By experiment, one obtains for SiC (F-43m, β) a heat capacity of 23.6 J/(mol K). Measurements on Rh (mean over range, 273 to 373 K) yield a heat capacity of 25 J/(mol K). Measurements on ZnSO4(H2O)7 (mean over the temperature range, 288 to 303 K) yield a heat capacity of 418 J/(mol K). By experiment, one obtains for KI (298 K) a heat capacity of 55 J/(mol K). By experiment, one obtains for La (293 K) a heat capacity of 27.9 J/(mol K). Measurements on Ca (293 K) yield a heat capacity of 26.5 J/(mol K). Measurements on Ti yield a heat capacity of 25.01 J/(mol K). By experiment, one obtains for CuCl2 (298 K) a heat capacity of 72.206 J/(mol K). Measurements on Pt (historical 1819 measurement) yield a heat capacity of 25.9 J/(mol K). Measurements on Co (mean over 0 to 100 C, 273 to 373 K) yield a heat capacity of 25.9 J/(mol K). By experiment, one obtains for KH2AsO4 (298 K) a heat capacity of 126.7 J/(mol K). By experiment, one obtains for CuSO4 (291 K) a heat capacity of 100 J/(mol K). By experiment, one obtains for Mo (single value tabulated for 0-1000 C) a heat capacity of 24.1 J/(mol K). Measurements on As yield a heat capacity of 24.64 J/(mol K). Measurements on P (298 K) yield a heat capacity of 21.2 J/(mol K). By experiment, one obtains for Pt (293 K) a heat capacity of 26.4 J/(mol K).